Reported measurements

LuFeB4 (YCrB4 type, 298 K) by measurement -> unit cell a = 5.848 Å
Ni(OH)2 (P-3m1, brucite type) by measurement -> unit cell c = 4.63 Å
V5Si3 (I4/mcm, tetragonal, W5Si3 type, high-temperature phase) by measurement -> unit cell a = 9.428 Å, c = 4.756 Å
SrCuP2O7 (form I, alpha-Ca2P2O7 type) by measurement -> unit cell a = 5.37 Å, b = 8.13 Å, c = 12.46 Å
BaNiS2 (P4/nmm, tetragonal) by measurement -> unit cell a = 4.43 Å, c = 8.893 Å
UTi2O6 (brannerite) by measurement -> unit cell a = 9.812 Å, b = 3.77 Å, c = 6.925 Å
UGeSe (I4/mmm, powder, UGeTe type) by measurement -> unit cell a = 3.933 Å, c = 16.966 Å
LaCuMg (P-62m, ZrNiAl type) by measurement -> unit cell c = 4.188 Å
AlN by measurement -> unit cell a = 3.111 Å, c = 4.978 Å
Cr2Se3 (NiAs type) by measurement -> unit cell a = 3.61 Å
CeCo2Ni (R-3m, PuNi3 type) by measurement -> unit cell a = 4.96 Å, c = 24.65 Å
Ca2GdSbO6 (powder, monoclinic double perovskite, Eu-doped series) by measurement -> unit cell a = 5.489 Å, b = 5.763 Å, c = 8.083 Å